Experimental results

Sr (Fm-3m, fcc, to bcc, 298 K) was studied experimentally, and its transition pressure equals 3.5 GPa.
As measured, CaCO3 (CaCO3-III, to CaCO3-VI, 298 K) is found to have a transition pressure of 16.8 GPa.
Se (Se-IV, to β-Po type Se-V) was studied experimentally, and its transition pressure equals 60 GPa.
As measured, CuCrO2 (R-3m, polycrystal, delafossite, onset, to unidentified high-pressure phase) is found to have a transition pressure of 24.5 GPa.
As measured, Nd (hP3-Nd type, to mC4-Ce type, 298 K) is found to have a transition pressure of 75 GPa.
As measured, CdSe (P63mc, wurtzite, to rocksalt, bulk) is found to have a transition pressure of 2 GPa.
As measured, Sm (hP3, to mC4, 298 K) is found to have a transition pressure of 105 GPa.
As measured, TiO2 (Pbcn, columbite (alpha-PbO2 type), to baddeleyite type, on compression, 20-30 um starting grains) is found to have a transition pressure of 20 GPa.
As measured, Fe (P63/mmc, ε, to α, onset on decreasing pressure, 633 K) is found to have a transition pressure of 8 GPa.
As measured, Ge (Fd-3m, cubic diamond (Ge-I), to beta-tin Ge-II, onset on loading, quasihydrostatic, approximate) is found to have a transition pressure of 10 GPa.
Nd (Fm-3m, cF4-Cu type, to hR8-Pr type, 298 K) was studied experimentally, and its transition pressure equals 17 GPa.
As measured, Pb2CoTeO6 (trigonal, to monoclinic, approximate) is found to have a transition pressure of 20 GPa.
As measured, AlSb (ZnS type, to NaCl or NiAs type, coordination 4 to 6) is found to have a transition pressure of 5.3 GPa.
HI (molecular conductor, to monatomic metal) was studied experimentally, and its transition pressure equals 51 GPa.
Sc (from undetermined structure to hP6) was studied experimentally, and its transition pressure equals 240 GPa.
Ge (Fd-3m, cubic diamond, to β-Sn structure, on compression, 298 K) was studied experimentally, and its transition pressure equals 10.6 GPa.
As measured, CeSb (Fm-3m, NaCl type, to tP2-MnHg type, 298 K) is found to have a transition pressure of 10 GPa.
As measured, YbGa2 (P63/mmc, CaIn2 type, to hP3-UHg2 type, 298 K) is found to have a transition pressure of 22 GPa.
As measured, BaFe1.95Cr0.05As2 (I4/mmm, ThCr2Si2 type tetragonal, to collapsed tetragonal, 298 K) is found to have a transition pressure of 17 GPa.
Si (beta-Sn, to simple hexagonal Si V, approximate) was studied experimentally, and its transition pressure equals 16 GPa.
V (Im-3m, cI2-W type (bcc), to hR1-Hg type rhombohedral, 298 K) was studied experimentally, and its transition pressure equals 69 GPa.
Bi (I, to phase II, midpoint of hysteresis) was studied experimentally, and its transition pressure equals 2.55 GPa.
CaGeO3 (garnet, to perovskite, 1473 K) was studied experimentally, and its transition pressure equals 5.9 GPa.
BaWO4 (to amorphous) was studied experimentally, and its transition pressure equals 47 GPa.